Measured properties

## InAs (300 K)
Experimental results
thermal conductivity: 0.27 W/(cm K)

## C (Fd-3m, diamond, Type IIb, 298 K)
Experimental results
thermal conductivity: 15 W/(cm K)